Experiment gives CdS (shear wave polarised along c, propagating perpendicular to c, in the basal plane) a transverse speed of sound of 1.76 km/s.
Experiment gives Ir (quasi-isotropic, 298 K) a transverse speed of sound of 3.145 km/s.
Experiments find that Ba2DyAlO5 (ceramic) has a transverse speed of sound of 2.672 km/s.
Experiments find that LiIO3 (α, hexagonal, propagation along X, displacement along Z, piezoelectrically stiffened, along a) has a transverse speed of sound of 2.5 km/s.
Experiments find that LiNbO3 (trigonal, Hill average of single-crystal constants, adiabatic, 293 K) has a transverse speed of sound of 3.777 km/s.
Experiment gives Al (273 K) a transverse speed of sound of 3.1 km/s.
Experiments find that NaF (along [100]) has a transverse speed of sound of 3.17 km/s.
Experiments find that Sr(NO3)2 (polarised along [1-10], along [110], 293 K) has a transverse speed of sound of 2.07 km/s.
Experiments find that SiC (ceramic, hot-pressed, 298 K) has a transverse speed of sound of 7.5 km/s.
Experiment gives Th (cubic, along [100], 298 K) a transverse speed of sound of 2.02 km/s.
Experiments find that Co (293 K) has a transverse speed of sound of 3.1 km/s.
Experiments find that Pd64Fe16P20 (amorphous, 298 K) has a transverse speed of sound of 1.816 km/s.
Experiments find that NaF (along [110]) has a transverse speed of sound of 3.17 km/s.
Experiments find that CaSO4 (anhydrite) has a transverse speed of sound of 3.126 km/s.
Experiment gives LiIn (polarised along [1-10], along [110], 293 K) a transverse speed of sound of 1.17 km/s.
Experiments find that Mg0.85Fe0.15SiO3 (orthopyroxene, displacement along [001], along [010]) has a transverse speed of sound of 4.992 km/s.
Experiments find that Tl3VS4 (I-43m, cubic, polarised along c axis, along [110]) has a transverse speed of sound of 0.96 km/s.